## Pt (conductivity, pure metal, 273 K)
Experimental results
resistivity: 10 μΩ cm

## Pt0.697Ir0.303
Experimental results
resistivity: 35 μΩ cm

## Ti2GeC (300 K)
Experimental results
resistivity: 30 μΩ cm

## Sc (electrical conductivity, 273 K)
Experimental results
resistivity: 59 μΩ cm

## Cu (commercially pure metal, 293 K)
Experimental results
resistivity: 1.7 μΩ cm

## K (273 K)
Experimental results
resistivity: 6.2 μΩ cm

## Ni3Al (Pm-3m, L1_2, smoothed values, 1000 K)
Experimental results
resistivity: 73 μΩ cm

## Fe0.492Co0.486V0.022
Experimental results
resistivity: 28 μΩ cm

## Al (ideal, residual resistivity subtracted, 273 K)
Experimental results
resistivity: 2.4 μΩ cm

## Cu0.030Au0.970 (1 wt% Cu, 273 K)
Experimental results
resistivity: 3.4 μΩ cm

## TiN0.87 (300 K)
Experimental results
resistivity: 70 μΩ cm

## Pb (ideally pure, 200 K)
Experimental results
resistivity: 14 μΩ cm